- Cu (heat of formation of gaseous atoms): cohesive energy (lab-measured) 80 kcal/mol